Measured properties

Experiments find that SrO (at 600 nm) has a refractive index of 1.9.

Experiment gives ZrSiO4 (at 590 nm, zircon, low zircon, in the basal plane) a refractive index of 1.9.

Experiments find that ZnSiAs2 (I-42d, at 700 nm, in the basal plane) has a refractive index of 3.6.

Experiments find that KMg2B11O19(H2O)9 (at 589 nm, kaliborite, middle principal value) has a refractive index of 1.5.

Experiments find that Na2S2O3(H2O)5 (at 589 nm, monoclinic, greatest principal value) has a refractive index of 1.5.

Experiment gives MnCO3 (at 589 nm, rhodochrosite, least principal value) a refractive index of 1.6.

Experiment gives NaFePO4 (at 589 nm, greatest principal value) a refractive index of 1.7.

Experiment gives Si (infrared window) a refractive index of 3.4.

Experiments find that K2PtCl4 (at 589 nm, in the basal plane) has a refractive index of 1.7.

Experiment gives ZnSO4(H2O)7 (at 589 nm, least principal value) a refractive index of 1.5.

Experiments find that Cu (film, at 656 nm, electrolytically deposited) has a refractive index of 0.35.

Experiment gives Na2CrO4(H2O)4 (at 589 nm, middle principal value) a refractive index of 1.4.

Experiment gives ZnSe (polycrystal, at 5000 nm) a refractive index of 2.4.

Experiments find that SiC (P63mc, 6H) has a refractive index of 2.6.

Experiment gives SiO2 (at 589 nm, quartz, natural) a refractive index of 1.6.

Experiments find that KNbO3 (at 430 nm, orthorhombic, greatest principal value, 295 K) has a refractive index of 2.5.

Experiment gives TiO2 (film, at 600 nm, substrate at 200 C) a refractive index of 2.3.

Experiments find that BaSO4 (at 589 nm, barite, average for natural mineral, middle principal value) has a refractive index of 1.6.

Experiment gives AgBr (at 10000 nm) a refractive index of 2.2.

Experiment gives SrCO3 (Pnma, at 589 nm, strontianite, least principal value) a refractive index of 1.5.

Experiment gives InP (at 1550 nm) a refractive index of 3.2.

Experiments find that UClF3 (orthorhombic) has a refractive index of 1.7.

Experiment gives CuSO4(H2O)5 (P-1, at 589 nm, chalcanthite, middle principal value) a refractive index of 1.5.

Experiments find that NaAlSi3O8 (at 589 nm, high albite, least principal value) has a refractive index of 1.5.